Cu3Tl2P8O24 (Cu3(NH4)2P8O24 type) by measurement -> unit cell a = 9.86 Å, b = 7.92 Å, c = 7.27 Å
V5P3N (P63/mcm, filled Mn5Si3 type) by measurement -> unit cell a = 6.88 Å, c = 4.77 Å